When CdTe (hole trap depth, nearest-neighbour associate, for Cd vacancy-Br(Te) associate) is measured, the defect level above the valence band is 135 meV.

Researchers measured Si (acceptor, 0/- transition, thermal activation energy of hole emission with T^0 prefactor, field (1.0-1.6)x10^4 V/cm, for Zn) and found that its defect level above the valence band is 316 meV.

When ZnSe (acceptor, substitutional on Zn site, for Li) is measured, the defect level above the valence band is 114 meV.

When Ge (for In) is measured, the defect level above the valence band is 11.61 meV.